Experimental results

Fe3O4 (magnetite, low-temperature orthorhombic, B site Fe2+, for Fe, 77 K) by measurement -> hyperfine field 480 kOe
Na2MnFeF7 (Fe site 1, for Fe, 90 K) by measurement -> hyperfine field 255 kOe